Laboratory data

ZrSiO4 (ceramic, zircon, monolithic, average of four samples, 298 K) was studied experimentally, and its Young's modulus equals 195 GPa.
SiO2 (amorphous, 298 K) was studied experimentally, and its Young's modulus equals 66 GPa.
As measured, Fe (α, maximum over directions, along [111]) is found to have a Young's modulus of 289.3 GPa.
As measured, Al (along [100]) is found to have a Young's modulus of 63.4 GPa.
As measured, InAs (F-43m, zincblende, isotropic polycrystal average) is found to have a Young's modulus of 80.4 GPa.
As measured, Ni (polycrystal, commercial wrought nickel, approximate handbook value) is found to have a Young's modulus of 205.94 GPa.
Au (fcc, average) was studied experimentally, and its Young's modulus equals 80 GPa.
As measured, Ba is found to have a Young's modulus of 12.8 GPa.
As measured, Ti3SiC2 (approximate value) is found to have a Young's modulus of 320 GPa.
Ti (approximate, includes dilute alloys, 298 K) was studied experimentally, and its Young's modulus equals 115 GPa.
As measured, Be (bulk) is found to have a Young's modulus of 300 GPa.
TiB2 (ceramic, approximate, about 99% dense, 298 K) was studied experimentally, and its Young's modulus equals 530 GPa.
AlN (ceramic, hot-pressed, 2% porosity) was studied experimentally, and its Young's modulus equals 351 GPa.
As measured, Cu (whisker, along whisker axis) is found to have a Young's modulus of 120 GPa.
Mg (polycrystal, disintegrated melt deposition, hot extruded) was studied experimentally, and its Young's modulus equals 42.8 GPa.
C (Fd-3m, diamond, natural diamond) was studied experimentally, and its Young's modulus equals 1145 GPa.